Values from experiment

| composition | density [g/cm³], measured |
|---|---|
| CaMg(CO3)2 (dolomite, specific gravity of mineral) | 2.8 |
| CuUO4(H2O)2 (P-1, vandenbrandeite) | 5.08 |
| Tl2LiYCl6 (1% Ce-doped) | 4.58 |
| Zr (293 K) | 6.48 |
| GdCoO3 (perovskite, from unit-cell volume) | 8.397 |
| Al2O3 (R-3c, corundum, ruby) | 3.99 |
| CsClO3 (hexagonal, 298 K) | 3.57 |
| ThS1.76 (P63/m, Th7S12 type, sulfur-rich limit of Th7S12 phase) | 7.65 |
| N2H6SO4 (P212121, X-ray density) | 2.067 |
| Cr (given as specific gravity) | 7.21 |
| MgCu2 (80 K) | 5.8317 |
| InLa3Sn0.5S7 (hexagonal, calculated from X-ray cell) | 4.838 |
| La0.33TaO3 (perovskite, from unit-cell volume) | 7.534 |
| Ba2Zn2Fe12O22 (R-3m, Y-type hexaferrite) | 5.4 |
| Ag2FeSnS4 (I-42m, hocartite, calculated for ideal formula) | 4.77 |
| RbMnO4 (Pnma, 298 K) | 3.23 |
| PbO (tetragonal) | 9.36 |
| Li3PO4 (lithiophosphate) | 2.46 |
| ZnS (CVD) | 4.08 |
| MnSb2S4 (Pnma, X-ray density, 295 K) | 4.512 |
| AuPb2BiTe2S3 (buckhornite, calculated from X-ray cell) | 8.347 |
| CrB41 | 2.65 |
| S (Fddd, orthorhombic S8, X-ray density, 200 K) | 2.075 |
| ZnIn2S4 (spinel, prepared at 40 kbar and 670 K, quenched) | 4.74 |
| Cu (99.9-99.95% purity) | 8.96 |
| LaAlO3 (rhombohedral perovskite) | 6.51 |
| CoAsS (cobaltite) | 6.275 |
| Ba0.95Ce0.05Ti0.9875O3 (Pm-3m, ceramic, cubic perovskite, X-ray density, conventionally sintered, 298 K) | 6.041 |
| TiC (theoretical (fully dense)) | 4.92 |
| Pb7F12Cl2 (P-6) | 8.19 |
| Si (rounded value, 298 K) | 2.3 |
| Ho2O2S | 8.02 |